Values from experiment

[lab-measured] PbS (at 600 nm, galena): reflectance = 41 %
[lab-measured] Sn (I41/amd, at 580 nm, tetragonal, R2, lower of two polarisations): reflectance = 81.9 %
[lab-measured] InAs (at 206.6 nm): reflectance = 45 %
[lab-measured] Be3Al2Si6O18 (at 22000 nm, beryl, natural crystal, Nerchinsk, in the basal plane): reflectance = 35.7 %
[lab-measured] FeO(OH) (goethite, white light (3050 K source), relative to pyrite 54.5%, mean over orientations, 298 K): reflectance = 17.3 %
[lab-measured] FeTiO3 (R-3, at 589 nm, ilmenite, natural mineral, in the basal plane): reflectance = 20.2 %
[lab-measured] Ag (film, at 1500 nm, coated plane mirror, directional-hemispherical): reflectance = 99.4 %
[lab-measured] Ag (at 10000 nm, band 9-11 um, 298 K): reflectance = 99 %